CuI (40 K) | measured | zone-centre LO phonon 151 cm⁻¹